Values from experiment

Q: What melting point has been measured for K3InI6 (incongruent)?
A: 170 °C.

Task: give the experimental result for Cr2O3.
Answer: melting point 2277 °C

Q: What melting point has been measured for V2As (in vacuum)?
A: 1345 °C.

Task: give the experimental result for ZrC (face-centred cubic).
Answer: melting point 3540 °C

Q: What melting point has been measured for FOClO3 (solid)?
A: -167.3 °C.

Task: give the experimental result for ClF3 (solid).
Answer: melting point -76 °C

Q: What melting point has been measured for Sn3Zr5?
A: 1985 °C.

Task: give the experimental result for NiSb (P63/mmc, niccolite).
Answer: melting point 1147 °C